Values from experiment

Experiment gives Ga0.92Al0.08As (AlAs-like mode, 300 K) a zone-centre TO phonon of 44.15 meV.